[lab-measured] Ho2O3 (cubic, 298 K): formation enthalpy = -1880 kJ/mol
[lab-measured] Fe2SiO4 (fayalite, 298 K): formation enthalpy = -1480 kJ/mol
[lab-measured] Fe2O3 (R-3c, Al2O3 type, 298 K): formation enthalpy = -821 kJ/mol
[lab-measured] KNO3 (298.15 K): formation enthalpy = -495 kJ/mol